Laboratory data

Experiment gives Al (for Mg) a diffusion prefactor D0 of 0.12 cm²/s.